Experiment gives Si ((111) face, p-type, epitaxial type B, tentatively 7-fold interface, with CoSi2) a Schottky barrier for holes of 0.7 eV.
Experiment gives Si (p-type, with TiSi2) a Schottky barrier for holes of 0.49 eV.